Laboratory data

Task: give the experimental result for VC (film, deposited film, may depend on deposition, 293 K).
Answer: resistivity 150 μΩ cm

Q: What resistivity has been measured for Sm (ideal, residual resistivity subtracted, 250 K)?
A: 91 μΩ cm.

Q: What resistivity has been measured for Y (P63/mmc, hcp, 295 K)?
A: 59 μΩ cm.

Q: What resistivity has been measured for Ta (ideal resistivity, 295 K)?
A: 13 μΩ cm.

Q: What resistivity has been measured for Tb (P63/mmc, α, hcp, along c, 298 K)?
A: 102 μΩ cm.

Q: What resistivity has been measured for Cu0.381Ni0.619 (alloy, composition converted from wt%, 100 K)?
A: 37 μΩ cm.

Task: give the experimental result for TiN1.4 (film, approximate, overstoichiometric sputtered film).
Answer: resistivity 150 μΩ cm

Task: give the experimental result for Fe0.879Si0.121 (polycrystal, Fe-6.5 wt% Si, rapidly quenched ribbon).
Answer: resistivity 82 μΩ cm

Q: What resistivity has been measured for Pd (soft, 293 K)?
A: 11 μΩ cm.

Q: What resistivity has been measured for Ce (293 K)?
A: 74 μΩ cm.

Q: What resistivity has been measured for Fe (commercial purity, typical value)?
A: 9 μΩ cm.

Q: What resistivity has been measured for Ni0.75Rh0.25?
A: 43 μΩ cm.

Task: give the experimental result for ZrB2.
Answer: resistivity 10 μΩ cm

Task: give the experimental result for Al (near 273 K (temperature printed as 237 K)).
Answer: resistivity 2.5 μΩ cm

Q: What resistivity has been measured for Ni0.5Mn0.5 (film, antiferromagnetic thin film, about 350 A thick, 298 K)?
A: 210 μΩ cm.

Task: give the experimental result for Bi2.2Sr1.8Ca1.05Cu1.8705Li0.2795O8 (in the basal plane, 300 K).
Answer: resistivity 300 μΩ cm